MnP (helical order below 47 K) was studied experimentally, and its Curie temperature equals 291 K.
GdZn (approximate) was studied experimentally, and its Curie temperature equals 280 K.
As measured, FeBe5 (cubic, MgCu2 type) is found to have a Curie temperature of 75 K.
As measured, Fe73.44Ga26.56 (Pm-3m, L1_2) is found to have a Curie temperature of 1020 K.
As measured, Fe3B is found to have a Curie temperature of 791 K.
As measured, La0.75Pb0.25MnO3 is found to have a Curie temperature of 315 K.
Tb0.75Y0.25Co3B2 (read from a figure) was studied experimentally, and its Curie temperature equals 14 K.
As measured, EuS (Fm-3m, rock salt, undoped, insulating) is found to have a Curie temperature of 16 K.
As measured, Ni50.0Mn28.9Ga21.1 (austenite) is found to have a Curie temperature of 372 K.
As measured, Cr5Te6 is found to have a Curie temperature of 327 K.
MnB2 was studied experimentally, and its Curie temperature equals 157 K.
As measured, CuFe1.8Ga0.2O4 (quenched) is found to have a Curie temperature of 679 K.
As measured, Ho (transition from antiferromagnetic to ferromagnetic) is found to have a Curie temperature of 20 K.
As measured, EuS is found to have a Curie temperature of 16 K.
As measured, LaMn2Ge2 is found to have a Curie temperature of 306 K.
As measured, Fe2O3 (ε) is found to have a Curie temperature of 483 K.
As measured, La0.60Ba0.40Fe0.06Mn0.94O3 (perovskite, at 0.05 T) is found to have a Curie temperature of 257 K.
La0.72Ca0.28MnO3 (Pnma, polycrystal, solid-state reaction sample, nominal x=1/3, analysed x=0.28) was studied experimentally, and its Curie temperature equals 215 K.
As measured, Gd0.5Y0.5Fe2 is found to have a Curie temperature of 680 K.
As measured, Cr3Te4 (monoclinic, NiAs-derived) is found to have a Curie temperature of 329 K.
YCo5 was studied experimentally, and its Curie temperature equals 987 K.
La0.7Ca0.3MnO3 (film) was studied experimentally, and its Curie temperature equals 240 K.
As measured, EuS is found to have a Curie temperature of 15 K.
As measured, La0.45Ce0.3Ca0.25MnO3 is found to have a Curie temperature of 150 K.